Reported measurements

formula & method & resistivity [μΩ cm] \\
\hline
Mo0.819Re0.181 (1473 K) & experiment & 60 \\
W (1773 K) & experiment & 48 \\
W0.97Re0.03 (3 wt% Re, undoped, 293 K) & experiment & 9.8 \\
Fe6Co50Ni20Si12B12 (amorphous) & experiment & 130 \\
TiN (cubic fcc) & experiment & 25 \\
Ce (γ (cubic), 298 K) & experiment & 74 \\
Ni3Al (Pm-3m, L1_2) & experiment & 33 \\
Ga (orthorhombic (mmm), along a, 298 K) & experiment & 16 \\
Cu (273 K) & experiment & 1.6 \\
FeSe (in the basal plane, 298 K) & experiment & 200 \\
Co & experiment & 5.6 \\
Re (polycrystal, 78.2 K) & experiment & 2.6 \\
Fe (pure, 195 K) & experiment & 4.9 \\
Cu0.951Zn0.049 (polycrystal, 293 K) & experiment & 2.9 \\
Ni (solid at melting point, 1727 K) & experiment & 65 \\
W2B5 (approximate value) & experiment & 21 \\
Os (polycrystal, 800 K) & experiment & 30 \\
Cu (973 K) & experiment & 6.8 \\
Bi (solid phase at melting point, 544 K) & experiment & 240 \\
Cu0.2562Au0.7438 (400 K) & experiment & 12 \\
MgB2 (polycrystal, fully dense, minor MgO, 300 K) & experiment & 14 \\
Cu0.853Mn0.147 (nominal composition, converted from wt%) & experiment & 48 \\
Cu0.5275Pd0.4725 (400 K) & experiment & 36 \\
Bi (hexagonal, 293 K) & experiment & 108 \\
Cu0.706Zn0.294 (70 wt% Cu, 273 K) & experiment & 5.9 \\
Mg0.991Al0.009 (alloy, 1 wt% Al, 293 K) & experiment & 6.2 \\
Au0.982Pd0.018 (99 wt% Au, 400 K) & experiment & 3.7 \\
Mg (electrical conductivity) & experiment & 4.6 \\
Ag0.2972Pd0.7028 (273 K) & experiment & 40 \\
Cu0.893Ni0.107 (polycrystal, 350 K) & experiment & 14 \\
YBa2Cu3O7 (film, at 48 GHz, oxygen 7-δ, near optimal doping, in the basal plane, 100 K) & experiment & 140 \\
Al (sample prepared by melting, not pressed powder, 298 K) & experiment & 2.9 \\